Measured properties

compound, source, bulk modulus [GPa]
"KNiF3 (Pm-3m, cubic perovskite, adiabatic, from single-crystal elastic constants, 298 K)", lab-measured, 85.07
"SiO2 (coesite, isothermal)", lab-measured, 96
"NH4Cl (solid, from single-crystal elastic constants, cubic, 155 K)", lab-measured, 25.7
"Cu (Fm-3m, fcc, derived from single-crystal elastic constants, 298 K)", lab-measured, 137.5
KI (adiabatic), lab-measured, 12.2
"Al0.1CoCrFeNi (polycrystal, fcc, cold-rolled 50%, textured, along sheet normal direction)", lab-measured, 184.64
"BaSO4 (orthorhombic, Reuss value from single-crystal elastic constants, 288 K)", lab-measured, 52.9
"TlBr (from single-crystal elastic constants, 100 K)", lab-measured, 25.1
"LiCl (Fm-3m, rocksalt, low-temperature limit)", lab-measured, 35.4
RbCl, lab-measured, 15.6
"RbCl (from single-crystal elastic constants, 150 K)", lab-measured, 18.2
"Ni2SiO4 (Pnma, olivine, adiabatic, Hill average of single-crystal constants, 298 K)", lab-measured, 165.3
Au (isothermal), lab-measured, 180.3
"MnO2 (P42/mnm, pyrolusite, isothermal)", lab-measured, 260
"ZnS (F-43m, zincblende, low-temperature limit)", lab-measured, 77
"ZrSiO4 (I41/amd, zircon, natural crystal, possibly radiation damaged)", lab-measured, 205
"Li (cubic, 298 K)", lab-measured, 12.13
Al, lab-measured, 73.8
"FeS2 (Pa-3, pyrite, derived from single-crystal elastic constants, 298 K)", lab-measured, 143.7
V, lab-measured, 158
Au (500 K), lab-measured, 155.7
Hf (298 K), lab-measured, 108.85
Ni3Al, lab-measured, 174
BaB2O4 (β), lab-measured, 60.6
"Fe0.91O (wüstite, isothermal)", lab-measured, 152
Fe3N1.08 (ε), lab-measured, 172
NaBSi3O8 (reedmergnerite), lab-measured, 69
GaSb, lab-measured, 57
"MnO (adiabatic, recommended value, 300 K)", lab-measured, 150.6
"Fe2O3 (R-3c, hematite, isothermal, pressure derivative assumed 4)", lab-measured, 228
"SiO2 (amorphous, 293 K)", lab-measured, 33.3
"Al2SiO5 (Pnnm, andalusite, Voigt average of single-crystal stiffnesses)", lab-measured, 165.9